Values from experiment

| formula | linear thermal expansion coefficient [10⁻⁶/K], experimental |
|---|---|
| Mg | 26.95 |
| Sn (I41/amd, β, in the basal plane, 293 to 373 K) | 15.5 |
| AlN (P63mc, ceramic, wurtzite, 298 to 473 K) | 3.4 |
| NbC | 6.7 |
| Fe2SiO4 (fayalite, along c) | 11.9 |
| LiH (Fm-3m, NaCl type, true coefficient, 293 K) | 36.1 |
| TeO2 (tetragonal, along a) | 15 |
| Al2O3 (R-3c, ceramic, corundum, sintered corundum, 293 to 1073 K) | 8 |
| Si3N4 (ceramic, hot pressed) | 2 |
| NaBr (Fm-3m, rock-salt, 2.877 K) | 0.0033 |
| Al2O3 (along a, 703 K) | 9.2 |
| ThC0.76 (293 to 1023 K) | 5.8 |